{"formula": "Pb (300 K)", "source": "measured", "shear modulus [GPa]": 7.3}
{"formula": "Fe", "source": "measured", "shear modulus [GPa]": 80.4}
{"formula": "Ti2AlC (ceramic)", "source": "measured", "shear modulus [GPa]": 116}
{"formula": "Fe1.96Mg0.66Mn0.33Ca0.09Al1.96Si3O12 (garnet, 298 K)", "source": "measured", "shear modulus [GPa]": 95.9}
{"formula": "Pt (polycrystal, averaged literature data, extrapolated to 0 K with empirical linear temperature law, 0 K)", "source": "measured", "shear modulus [GPa]": 57.47}
{"formula": "Nb (Im-3m, bcc)", "source": "measured", "shear modulus [GPa]": 36.7}
{"formula": "Zr (298 K)", "source": "measured", "shear modulus [GPa]": 35.2}
{"formula": "KNa3Al4Si4O16 (nepheline, hexagonal, Hill average from measured single-crystal stiffnesses, 298 K)", "source": "measured", "shear modulus [GPa]": 33.2}
{"formula": "Zn", "source": "measured", "shear modulus [GPa]": 35}
{"formula": "Fe (Im-3m, α, maximum over crystal directions)", "source": "measured", "shear modulus [GPa]": 117}
{"formula": "GaAs (F-43m, zincblende, single-crystal (C11-C12)/2, not polycrystal average, 300 K)", "source": "measured", "shear modulus [GPa]": 32.6}
{"formula": "Cd (P63/mmc, hcp (Mg type))", "source": "measured", "shear modulus [GPa]": 24.5}
{"formula": "Re (P63/mmc, hcp)", "source": "measured", "shear modulus [GPa]": 180}
{"formula": "MgSiO3 (perovskite, isotropic aggregate (VRH) from single-crystal moduli, 298 K)", "source": "measured", "shear modulus [GPa]": 184.2}
{"formula": "SiO2 (amorphous, vitreous silica)", "source": "measured", "shear modulus [GPa]": 31.3}
{"formula": "Pt0.697Ir0.303 (298 K)", "source": "measured", "shear modulus [GPa]": 97.5}
{"formula": "Mn", "source": "measured", "shear modulus [GPa]": 76.49}
{"formula": "TiC (Fm-3m, NaCl type)", "source": "measured", "shear modulus [GPa]": 186}
{"formula": "LiF (Hill average of single-crystal elastic constants, 298 K)", "source": "measured", "shear modulus [GPa]": 48.9}
{"formula": "SiO2 (amorphous, silica glass, approximate value)", "source": "measured", "shear modulus [GPa]": 30}
{"formula": "CaCO3 (calcite)", "source": "measured", "shear modulus [GPa]": 30.7}
{"formula": "TlCl0.7Br0.3", "source": "measured", "shear modulus [GPa]": 9}
{"formula": "Cu (fcc)", "source": "measured", "shear modulus [GPa]": 48}
{"formula": "Cu (polycrystal, annealed, commercial purity)", "source": "measured", "shear modulus [GPa]": 48}